{"formula": "BaSO4 (Pnma, barite)", "source": "measured", "longitudinal speed of sound [km/s]": 4.37}
{"formula": "Fe3C (298 K)", "source": "measured", "longitudinal speed of sound [km/s]": 5.2}